Reported measurements

composition	unit cell (experimental)
NaZr2(PO4)3	a = 8.8 Å, c = 22.76 Å
YbFeZn6O9 (P63/mmc, (1,6)-type)	a = 3.31 Å, c = 42.92 Å
BaTi2As2O	a = 4.046 Å, c = 7.272 Å
Pu (fcc, phase stable below 750 K transition)	a = 4.637 Å
Cu2.05Mn0.95SnSe4 (tetragonal)	a = 5.761 Å, c = 11.367 Å
Li3Sc2(PO4)3 (γ, high-temperature phase, Pcan setting)	a = 8.828 Å, b = 12.399 Å, c = 8.823 Å
Li2CO3 (monoclinic)	a = 8.359 Å, b = 4.977 Å, c = 6.194 Å
V3Zr3O (Fd-3m, E9_3)	a = 12.16 Å
Br2 (orthorhombic, 123 K)	a = 4.49 Å, b = 6.68 Å, c = 8.74 Å
RbSH (Fm-3m, β (B1), 470 K)	a = 6.93 Å
ZrSi2 (orthorhombic)	b = 14.68 Å
Ca0.5TiS2	a = 3.44 Å, c = 20.06 Å
NiSi (film, MnP type, strained thin film on Si, not equilibrium, 298 K)	a = 5.233 Å, b = 3.258 Å, c = 5.659 Å
NaYF4 (Fm-3m, fluorite, Na and Y disordered on the Ca site)	a = 5.459 Å
H2Nb (Fm-3m, CaF2 type)	a = 4.55 Å
Gd3Br(SiS4)2	a = 15.565 Å, b = 7.508 Å, c = 10.745 Å
Cd3B7O12.65S0.85 (F-43c, powder, cubic boracite type)	a = 12.484 Å
Ag2Te (silver telluride I, cubic)	a = 5.29 Å
RhSbO4 (P42/mnm, C4 (rutile) type)	a = 4.61 Å, c = 3.11 Å
Pb3O4 (tetragonal)	a = 8.815 Å, c = 6.563 Å
Ni44Co6Mn40Sn10 (Fm-3m, polycrystal, L2_1 austenite, 500 K)	a = 5.985 Å
Co3(VO4)2	a = 6.03 Å, b = 11.5 Å, c = 8.3 Å
Mg2Al4Si3O10(OH)8 (sudoite)	a = 5.225 Å, b = 9.058 Å, c = 14.19 Å
NH4I (rock salt)	a = 7.259 Å
Sc (α, hcp)	a = 3.309 Å, c = 5.273 Å
AlSb (cubic)	a = 6.14 Å
Hg (bct, 77 K)	a = 3.995 Å, c = 2.825 Å
Tb6Mn23 (Fm-3m, Th6Mn23 type)	a = 12.484 Å
Ti5Sb3 (orthorhombic oP32)	b = 8.355 Å
HoMn2 (Fd-3m, C15 Cu2Mg type)	a = 7.5 Å
Cu2CoSnSe4 (tetragonal)	c = 11.329 Å
Sr (P63/mmc, β (hcp), high-temperature phase)	a = 4.32 Å, c = 7.06 Å